{"formula": "NaClO3 (P213, FeSi type)", "source": "experimental", "melting point [°C]": 248}